Experimental results

[experimental] (La0.18Sm0.20Dy0.18Er0.18Y0.26)2O3 (powder, B-type (monoclinic, Sm2O3 type), laser melted, annealed 60 days, 298 K): unit cell = a = 14.139 Å, b = 3.562 Å, c = 8.758 Å
[experimental] YBa2NbO6 (Fm-3m): unit cell = a = 8.436 Å
[experimental] GaN (P63mc, film, 5e+17 carriers per cm³, wurtzite, Mg-doped p-type, strained layer on sapphire, along a, 298 K): unit cell = a = 3.194 Å
[experimental] GdCrB4 (298 K): unit cell = b = 11.527 Å
[experimental] TbPO4 (I41/amd, zircon): unit cell = a = 6.941 Å, c = 6.07 Å
[experimental] Tb2SiO5 (monoclinic, unique axis c setting): unit cell = a = 14.59 Å, b = 10.56 Å, c = 6.83 Å
[experimental] Sm0.1Ta0.3W0.7O3 (orthorhombic perovskite): unit cell = a = 5.375 Å, b = 5.394 Å, c = 3.808 Å
[experimental] K5.7Li4.07Nb10.23O30 (P4bm, tetragonal tungsten bronze type, 298 K): unit cell = a = 12.576 Å, c = 4.015 Å